composition, source, Debye temperature [K]
"Mg2SiO4 (Pnma, olivine, Hill average of single-crystal constants, elastic, 298 K)", measured, 760
"Si (low-temperature limit, from T^3 specific heat, calorimetric)", measured, 645
"Mg (from data near half the Debye temperature, calorimetric)", measured, 330
"Cu0.841Zn0.159 (α, calorimetric)", measured, 302
"Co (from heat capacity near half the Debye temperature, calorimetric)", measured, 440
"Sn (β (white), bct, 0 K)", measured, 196
"HfC (per gram-atom basis, average or preferred value, elastic)", measured, 553
"V (elastic, 0 K)", measured, 399